Ba4.2Nd9.2Ti18O54 (ceramic) | measured | unit cell a = 12.189 Å, b = 22.315 Å